NaClO4 (Cmcm, at 589 nm, orthorhombic, least principal value) | experimental | refractive index 1.4606
C (Fd-3m, at 650 nm, diamond, natural diamond) | experimental | refractive index 2.4105
Pr(BrO3)3(H2O)9 (at 589 nm, greatest principal value) | experimental | refractive index 1.598
Al6B2O12 (at 589 nm, orthorhombic, greatest principal value) | experimental | refractive index 1.623
Mg4Al2(OH)12(CO3)(H2O)3 (at 589 nm, quintinite, along c) | experimental | refractive index 1.533
Na0.2Ca0.8Al1.8Si2.2O8 (at 589 nm, plagioclase (bytownite), high-temperature, least principal value) | experimental | refractive index 1.5671
Al(OH)3 (P21/c, at 589 nm, hydrargillite (gibbsite), least principal value) | experimental | refractive index 1.566
CaHPO4 (at 589 nm, triclinic, middle principal value) | experimental | refractive index 1.615
MgSn(OH)6 (Pn-3, at 589 nm, schoenfliesite) | experimental | refractive index 1.667
Be3Al2Si6O18 (at 589 nm, beryl, mean refractive index) | experimental | refractive index 1.56
NH4NH2SO3 (at 589 nm, least principal value) | experimental | refractive index 1.526
NiSiF6(H2O)6 (at 589 nm, in the basal plane) | experimental | refractive index 1.391
Ba0.5Sr0.5Nb2O6 (P4bm, at 632.8 nm, along c) | experimental | refractive index 2.2734
ZnSe (at 1400 nm, 300 K) | experimental | refractive index 2.4
MgAlBO4 (Pnma, at 589 nm, sinhalite, least principal value) | experimental | refractive index 1.67
NiSeO4(H2O)6 (at 589 nm, tetragonal) | experimental | refractive index 1.5393
NaCaB5O6(OH)6(H2O)5 (at 589 nm, ulexite, greatest principal value) | experimental | refractive index 1.519
PbU7O22(H2O)12 (at 589 nm, vandendriesscheite, least principal value) | experimental | refractive index 1.78
GaP (at THz frequencies, about 1-2 THz) | experimental | refractive index 3.31
Cu (at 1260 nm) | experimental | refractive index 0.496
NiMn3O7(H2O)3 (at 589 nm, ernienickelite, along c) | experimental | refractive index 1.97
LaF3 (at 435.83 nm, in the basal plane) | experimental | refractive index 1.6166
SiO2 (amorphous, at 633 nm, synthetic fused silica, Suprasil) | experimental | refractive index 1.457
K2Ni(SO4)2(H2O)6 (at 589 nm, Tutton's salt, least principal value) | experimental | refractive index 1.4836
Al2O3 (film, approximate, at midpoint of transparency range) | experimental | refractive index 1.6
ZnS (P63mc, at 589 nm, wurtzite, single value listed for anisotropic crystal) | experimental | refractive index 2.35
Ca1.5Mn0.5SiO3(OH)2 (Pbca, at 589 nm, poldervaartite, greatest principal value) | experimental | refractive index 1.656
BaTiO3 (at 600 nm, along c, 298 K) | experimental | refractive index 2.37
NaCl (at 250 nm) | experimental | refractive index 1.656
CdS (at 1000 nm, hexagonal, in the basal plane) | experimental | refractive index 2.336
NaAl2Si3AlO10(OH)2 (at 589 nm, paragonite, middle principal value) | experimental | refractive index 1.602
BeFe2Al6O12 (at 589 nm, pehrmanite, single value) | experimental | refractive index 1.79